Laboratory data

Task: give the experimental result for Mg3(NH4)2(PO3OH)4(H2O)8 (hannayite).
Answer: unit cell a = 10.728 Å, b = 7.67 Å, c = 6.702 Å

Task: give the experimental result for Au49.7In35.4Ce14.9 (1/1 approximant, Tsai-type).
Answer: unit cell a = 15.28 Å

Task: give the experimental result for La0.5Sr0.5MnO3 (R-3c, powder, rhombohedral perovskite).
Answer: unit cell a = 5.457 Å, c = 13.365 Å

Q: What unit cell has been measured for La2(SeO4)3(H2O)12?
A: a = 10.669 Å, b = 20.393 Å, c = 10.744 Å.

Task: give the experimental result for CsPbBi3Se6 (α, orthorhombic).
Answer: unit cell a = 23.564 Å, b = 4.21 Å, c = 13.798 Å

Q: What unit cell has been measured for SrUO3 (perovskite)?
A: a = 6.01 Å, b = 8.6 Å, c = 6.17 Å.

Q: What unit cell has been measured for Li3Fe2(PO4)3 (rhombohedral (NASICON type))?
A: a = 8.316 Å, c = 22.459 Å.

Task: give the experimental result for P (fibrous red (type IV)).
Answer: unit cell a = 12.2 Å, b = 13 Å, c = 7.1 Å

Q: What unit cell has been measured for ZnTe (F-43m, sphalerite, 298 K)?
A: a = 6.101 Å.

Task: give the experimental result for Ni53Mn25Ga22 (I4/mmm, powder, tetragonal, 273 K).
Answer: unit cell a = 3.854 Å, c = 6.591 Å

Q: What unit cell has been measured for Yb2O3 (cubic)?
A: a = 10.43 Å.

Q: What unit cell has been measured for Fe9O3(Si6O17)(OH)5 (deerite)?
A: a = 10.786 Å, b = 18.88 Å, c = 9.564 Å.

Task: give the experimental result for Cr5Si3 (I4/mcm, tetragonal).
Answer: unit cell a = 9.17 Å, c = 4.636 Å

Task: give the experimental result for NaAlSi3O8 (low albite (triclinic)).
Answer: unit cell a = 8.135 Å, b = 12.788 Å, c = 7.154 Å

Task: give the experimental result for Ca5MoN5 (hexagonal).
Answer: unit cell a = 11.4 Å, c = 7.45 Å

Task: give the experimental result for Co2VO4 (Fd-3m, spinel).
Answer: unit cell a = 8.382 Å

Task: give the experimental result for Cu2S (chalcocite, monoclinic).
Answer: unit cell a = 15.22 Å, b = 11.88 Å, c = 13.48 Å

Q: What unit cell has been measured for UTc3C0.65 (face-centred cubic, upper carbon limit of phase)?
A: a = 4.148 Å.

Task: give the experimental result for Ag0.52Pd0.48 (film, evaporated film annealed at 673 K, composition from X-ray fluorescence).
Answer: unit cell a = 3.982 Å

Task: give the experimental result for CdTe (F-43m, film, zinc blende).
Answer: unit cell a = 6.476 Å

Q: What unit cell has been measured for H2O (P63/mmc, ice Ih, second of two crystals)?
A: a = 4.506 Å, c = 7.346 Å.

Q: What unit cell has been measured for PbBi4S7 (orthorhombic, b = 3680 pm type)?
A: a = 13.3 Å, b = 36.8 Å, c = 4.03 Å.

Q: What unit cell has been measured for AgBr (Fm-3m)?
A: a = 5.774 Å.

Task: give the experimental result for CaCu5 (hP6).
Answer: unit cell a = 5.09 Å

Task: give the experimental result for Er3Ni7B2 (P63/mmc, 298 K).
Answer: unit cell c = 14.248 Å

Task: give the experimental result for Pt2Ge3 (B31).
Answer: unit cell b = 3.37 Å, c = 6.22 Å

Q: What unit cell has been measured for Ge29.46Sb14.83I8 (type I clathrate)?
A: a = 10.946 Å.

Q: What unit cell has been measured for ReF4 (tetragonal)?
A: a = 10.1 Å, c = 15.95 Å.

Task: give the experimental result for Cd0.5Hg0.5B4O7 (powder).
Answer: unit cell a = 8.758 Å, b = 14.162 Å, c = 8.303 Å

Q: What unit cell has been measured for WB (tetragonal)?
A: a = 3.115 Å, c = 16.92 Å.

Q: What unit cell has been measured for ZnO (hexagonal)?
A: a = 3.3 Å, c = 5.2 Å.

Q: What unit cell has been measured for TlBa2Ca2Cu3O9 (Tl-1223)?
A: a = 3.853 Å.